Measured properties

[lab-measured] PbS (Fm-3m, galena, given as specific gravity, natural mineral): density = 7.57 g/cm³
[lab-measured] Bi3GaSb2O11 (cubic, directly measured density): density = 8.66 g/cm³
[lab-measured] HgCl2 (specific gravity): density = 5.42 g/cm³
[lab-measured] Al (Fm-3m, fcc): density = 2.708 g/cm³
[lab-measured] CrB: density = 6.11 g/cm³
[lab-measured] H2O (ice V, high-pressure phase at atmospheric pressure, 100 K): density = 1.23 g/cm³
[lab-measured] Ho2Si2O7 (powder, type B (triclinic), 293 K): density = 6.11 g/cm³
[lab-measured] Pb(OH)Br (rhombic (laurionite-type, bromolaurionite), printed as specific gravity, 292 K): density = 6.721 g/cm³
[lab-measured] Ti2B5 (hexagonal, theoretical density): density = 4.63 g/cm³
[lab-measured] SrGeOS2 (orthorhombic, calculated from X-ray cell): density = 3.51 g/cm³
[lab-measured] BaPb0.75Bi0.25O3 (I4/mcm): density = 8.24 g/cm³
[lab-measured] K2Mg(SO4)2(H2O)6 (schoenite (picromerite)): density = 2.03 g/cm³
[lab-measured] K4Th(MoO4)4 (tetragonal scheelite superstructure, from lattice constants): density = 3.89 g/cm³
[lab-measured] Mg (polycrystal, hot-extruded, 0.05% porosity): density = 1.739 g/cm³
[lab-measured] La2Zr2O7 (ceramic, pyrochlore, theoretical density from XRD cell): density = 6.0941 g/cm³
[lab-measured] ThSiO4 (I41/amd, α, zircon type (thorite), grown from tungstate melt): density = 6.63 g/cm³
[lab-measured] FeS2 (Pa-3, pyrite, natural): density = 5.012 g/cm³
[lab-measured] ZrSiO4 (zircon, blue or white, non-metamict): density = 4.69 g/cm³
[lab-measured] AgI (iodyrite, hexagonal): density = 5.7 g/cm³
[lab-measured] Ti3Al (ordered hcp): density = 4.2 g/cm³
[lab-measured] CuYPbSe3 (orthorhombic, calculated from lattice parameters): density = 6.9279 g/cm³
[lab-measured] NaBSi2O5(OH)2 (P21, searlesite, X-ray density): density = 2.46 g/cm³
[lab-measured] LiI (cubic): density = 4.076 g/cm³
[lab-measured] Ca2Al2Si3O10(OH)2 (Pma2, prehnite, calculated from X-ray cell): density = 2.91 g/cm³
[lab-measured] Y3Al5O12 (215 K): density = 4.558 g/cm³
[lab-measured] Nd0.72B6 (metal-deficient limit of homogeneity range): density = 4.14 g/cm³
[lab-measured] Pb3Te0.667Ga3.334Ge1.999O14 (trigonal, calculated from X-ray cell): density = 6.797 g/cm³
[lab-measured] Yb2Si2O7 (powder, type C (monoclinic)): density = 6.06 g/cm³
[lab-measured] Co3O4 (given as specific gravity): density = 6.07 g/cm³
[lab-measured] MgCO3: density = 3 g/cm³
[lab-measured] Ni(OH)Cl (C19 type, hexagonal 6-layer cell, 293 K): density = 3.57 g/cm³
[lab-measured] Se (γ-Se8): density = 4.33 g/cm³